Experimental results

Researchers measured Cu0.5Mn1.5SnS4 (cubic) and found that its unit cell is a = 10.44 Å.
Researchers measured Mg6Cr2(OH)16CO3(H2O)4 and found that its unit cell is a = 6.18 Å, c = 15.55 Å.
Researchers measured LiBeN (orthorhombic) and found that its unit cell is a = 8.75 Å, b = 8.16 Å, c = 7.65 Å.
When Ca(OH)2 (given as in-layer Ca-Ca distance) is measured, the unit cell is a = 3.58 Å.
Researchers measured Sr0.6Ba0.4Nb2O6 (P4bm, tetragonal tungsten bronze) and found that its unit cell is c = 3.94 Å.
When K7Si46 (Pm-3n, powder, type I clathrate) is measured, the unit cell is a = 10.26 Å.
Researchers measured H2 (P63/mmc, hcp) and found that its unit cell is a = 3.75 Å, c = 6.12 Å.
When BaHgSnS4 (orthorhombic) is measured, the unit cell is a = 10.8 Å, b = 10.84 Å, c = 6.61 Å.
When Na8RbGa3As6 (200 K) is measured, the unit cell is a = 22.84 Å, b = 4.79 Å, c = 16.86 Å.
Researchers measured Re and found that its unit cell is a = 2.76 Å, c = 4.45 Å.
Researchers measured BaMn0.33Ti0.67O3 (P63/mmc, 6H, quenched from 40 kbar and 1100 C) and found that its unit cell is a = 5.7 Å, c = 13.99 Å.
When Co2Si (orthorhombic cell) is measured, the unit cell is a = 7.09 Å, b = 4.91 Å, c = 3.73 Å.
When Mg3Pr (Fm-3m, BiF3 type) is measured, the unit cell is a = 7.43 Å.
When Fe(H2O)6SiF6 (J6_1 type) is measured, the unit cell is a = 9.64 Å, c = 9.7 Å.
Researchers measured CaAl4 (I4/mmm, BaAl4 type) and found that its unit cell is a = 4.36 Å.
When BiMnO3 (powder, distorted perovskite, pseudotriclinic perovskite subcell, Z = 1, high-pressure synthesised, 300 K) is measured, the unit cell is a = 3.95 Å.
When Ag2S (argentite) is measured, the unit cell is a = 4.87 Å.
Researchers measured BaFe12O19 (P63/mmc, ceramic, M-type hexaferrite) and found that its unit cell is a = 5.87 Å, c = 23.11 Å.
Researchers measured BaPt0.1Ti0.9O3 (P63/mmc, hexagonal BaTiO3 type) and found that its unit cell is a = 5.74 Å, c = 14.1 Å.
Researchers measured Na3KAl4Si4O16 (P63, nepheline) and found that its unit cell is a = 9.99 Å, c = 8.38 Å.
Researchers measured MgRb(PO3)3 (R3) and found that its unit cell is a = 10.27 Å, c = 7.18 Å.
When BaFCl (P4/nmm, PbFCl type) is measured, the unit cell is a = 4.39 Å.
Researchers measured La1.85Sr0.15CuO4 (orthorhombic, Cmca setting, b is the long axis, 10 K) and found that its unit cell is a = 5.32 Å, b = 13.18 Å, c = 5.35 Å.
When Na2NiAlF7 (orthorhombic weberite type, 298 K) is measured, the unit cell is a = 7.07 Å, b = 10.04 Å, c = 7.32 Å.
When PbTe (Fm-3m, altaite, B1) is measured, the unit cell is a = 6.44 Å.
When LiNaMoO4(H2O)2 is measured, the unit cell is a = 8.22 Å, b = 10.37 Å, c = 13.28 Å.
Researchers measured GdAl (Pm-3m, CsCl type) and found that its unit cell is a = 3.72 Å.
When Mg3Si2O5(OH)4 (lizardite) is measured, the unit cell is a = 5.31 Å, b = 9.2 Å, c = 7.31 Å.
Researchers measured Au7Ga2 (P-62m, β, Au7Ga2 type) and found that its unit cell is a = 7.72 Å.
Researchers measured Ag3Pb26As35S80 (argentodufrénoysite, triclinic) and found that its unit cell is a = 7.88 Å, b = 8.42 Å, c = 49.44 Å.
When CeB6 (Pm-3m, CaB6 type) is measured, the unit cell is a = 4.14 Å.
When Al2Ho0.39Mg0.61 (P63/mmc, MgNi2 type) is measured, the unit cell is a = 5.47 Å, c = 17.67 Å.